Laboratory data

Researchers measured CaCu3Sn4O12 (A-site-ordered perovskite) and found that its magnetic order is ferromagnetic.

Researchers measured UPtAl (P-62m, ZrNiAl type) and found that its magnetic order is ferromagnetic.

Researchers measured PbFe0.5Nb0.5O3 (perovskite, G-type, B-site disordered) and found that its magnetic order is antiferromagnetic.

Researchers measured CrSb (F-43m, film, zincblende, epitaxial on GaAs, ferromagnetic at room temperature) and found that its magnetic order is ferromagnetic.

When Co2SiO4 (Pnma, Co1 moments canted, Co2 collinear along b, 2.5 K) is measured, the magnetic order is antiferromagnetic.

Researchers measured Co2B (tetragonal) and found that its magnetic order is ferromagnetic.

Researchers measured Bi2Mn4O10 (Pbam, mullite-type, commensurate magnetic structure) and found that its magnetic order is antiferromagnetic.

When TmAl2 (Fd-3m, MgCu2 type, canted, with antiferromagnetic component, Q = (1/2,1/2,1/2), 2 K) is measured, the magnetic order is ferromagnetic.

Researchers measured Na2CoGeO4 and found that its magnetic order is antiferromagnetic.

When V2O3 (monoclinic) is measured, the magnetic order is antiferromagnetic.

When O2 (C2/m, α) is measured, the magnetic order is antiferromagnetic.

Researchers measured Dy (below 87 K) and found that its magnetic order is ferromagnetic.

Researchers measured Fe80P13C7 (amorphous, liquid-quenched alloy, ferromagnetic at room temperature) and found that its magnetic order is ferromagnetic.

Researchers measured PrMn2Ge2 (I4/mmm, powder, ThCr2Si2 type) and found that its magnetic order is ferromagnetic.

Researchers measured AlFe3N and found that its magnetic order is ferromagnetic.

When GdAg (Pm-3m, CsCl type) is measured, the magnetic order is antiferromagnetic.